Experimental results

compound & method & unit cell \\
\hline
SrThO3 (perovskite, pseudocubic cell) & experiment & a = 8.84 Å \\
CaHPO4 (monetite, low-temperature triclinic form, 145 K) & experiment & a = 6.92 Å, b = 6.62 Å, c = 6.95 Å \\
GeMn2S4 (olivine type) & experiment & a = 12.78 Å, b = 7.44 Å, c = 6.03 Å \\
Co(NH3)5Cl3 & experiment & a = 13.34 Å, b = 10.33 Å, c = 6.73 Å \\
SrAl3(PO4)(PO3OH)(OH)6 (goyazite) & experiment & c = 16.56 Å \\
ThRhAl (P-62m, Fe2P type, along a) & experiment & a = 7.18 Å \\
Cs3Ir(NO2)6 (J2_1 or related structure) & experiment & a = 11.17 Å \\
Gd (P63/mmc, hcp) & experiment & a = 3.63 Å, c = 5.79 Å \\
Th (Im-3m, β, bcc, above 1360 C) & experiment & a = 4.11 Å \\
NH4I (CsCl structure) & experiment & a = 4.38 Å \\
Na2LiP3O9(H2O)4 & experiment & a = 6.91 Å, b = 9.35 Å, c = 9.88 Å \\
TiC0.69 (film) & experiment & a = 4.32 Å \\
Li0.0625V2O5 & experiment & a = 11.51 Å, b = 3.57 Å \\
Cs2O (R-3m, C19 (CdCl2 type)) & experiment & a = 4.28 Å \\
Ta11Ge4Te22 (orthorhombic) & experiment & a = 6.44 Å \\
Zr0.1Ce0.9O2 (cubic, hydrothermally treated at 1000 C) & experiment & a = 5.38 Å \\
Ca3Al2(SiO4)3 (grossular, triclinic, natural crystal, before heating) & experiment & a = 11.85 Å, b = 11.86 Å, c = 11.85 Å \\
LaFeO3 (orthorhombic) & experiment & c = 5.55 Å \\
GeSe (bulk layered crystal, long axis labelled b) & experiment & a = 4.39 Å, b = 10.84 Å, c = 3.83 Å \\
CuGaS0.5Se1.5 (I-42d, chalcopyrite) & experiment & a = 5.51 Å, c = 10.88 Å \\
TiAu (β) & experiment & a = 4.6 Å, b = 2.93 Å, c = 4.85 Å \\
Sn (Fd-3m, gray tin, diamond, 298 K) & experiment & a = 6.46 Å \\
Cu3SbSe3 & experiment & a = 7.99 Å, b = 10.61 Å, c = 6.84 Å \\
Zn2Mn4O8(H2O) (I41/amd, hydrohetaerolite) & experiment & a = 5.74 Å, c = 9.01 Å \\